{"formula": "ZrSi (293 K)", "source": "experimental", "resistivity [μΩ cm]": 49.4}
{"formula": "Sr0.7Y0.3CoO2.63 (I4/mmm, conductivity maximum, metallic regime above 900 K, semiconducting at low temperature, 920 K)", "source": "experimental", "resistivity [μΩ cm]": 1360}
{"formula": "Mg (polycrystal, 500 K)", "source": "experimental", "resistivity [μΩ cm]": 7.86}
{"formula": "W (ideal resistivity, 250 K)", "source": "experimental", "resistivity [μΩ cm]": 4.33}
{"formula": "Nb2AlC (211 MAX phase, 300 K)", "source": "experimental", "resistivity [μΩ cm]": 39}
{"formula": "C (graphite, conductivity, natural Ticonderoga graphite, in the basal plane, 298 K)", "source": "experimental", "resistivity [μΩ cm]": 38.5}
{"formula": "Ru (cph, 273 K)", "source": "experimental", "resistivity [μΩ cm]": 6.8}
{"formula": "Pt (electrical conductivity, 273 K)", "source": "experimental", "resistivity [μΩ cm]": 10}
{"formula": "Pt (temperature-dependent part, residual resistivity subtracted, 70 K)", "source": "experimental", "resistivity [μΩ cm]": 1.5}
{"formula": "Re (1800 K)", "source": "experimental", "resistivity [μΩ cm]": 96}
{"formula": "Fe (99% pure)", "source": "experimental", "resistivity [μΩ cm]": 11}
{"formula": "Au (printed as electrical conductivity, 293 K)", "source": "experimental", "resistivity [μΩ cm]": 2.1}